[measured] CdS (P63mc, wurtzite): electronic permittivity = 5.8
[measured] ZnSiP2 (in the basal plane): electronic permittivity = 9.6
[measured] ZnGeP2 (I-42d, chalcopyrite, along c): electronic permittivity = 9.991
[measured] Pb0.8Sn0.2Te (Fm-3m, NaCl type, 77 K): electronic permittivity = 42